Laboratory data

[experimental] SmBa2Cu3O7 (zero resistance): superconducting temperature = 88.3 K
[experimental] Bi (film, highest value, enhanced by optimised thin-film deposition): superconducting temperature = 6.2 K
[experimental] U (α): superconducting temperature = 0.2 K
[experimental] YBa2Cu3O6.89 (maximum for the YBa2Cu3O6+x series): superconducting temperature = 95 K
[experimental] EuBa2Cu3O7 (oxygen-deficient): superconducting temperature = 95 K
[experimental] YBa2Cu3O7 (nominal, oxygen content at most 7.0): superconducting temperature = 93 K
[experimental] Zr0.64W0.36 (amorphous, film): superconducting temperature = 3.5 K
[experimental] Hg (α, zero field): superconducting temperature = 4.15 K
[experimental] Mo0.240Re0.204Ru0.299Pd0.117Pt0.140 (hcp): superconducting temperature = 2.22 K
[experimental] Bi2CaSr2Cu2O8 (nominal phase label): superconducting temperature = 85 K
[experimental] SrPd2Sb2 (P4/nmm, polycrystal, CaBe2Ge2 type, low-temperature superconducting phase (LSP), bulk transition): superconducting temperature = 1.2 K
[experimental] (Nb0.4Mo0.6)3Al (Pm-3n, Cr3Si type): superconducting temperature = 4.2 K